Values from experiment

composition, source, vacancy formation energy [eV]
Sn (assignment to single vacancy uncertain), experimental, 0.51
Na, experimental, 0.4